Values from experiment

composition	smallest direct gap (lab-measured) [eV]
Si (transition at zone centre)	3.4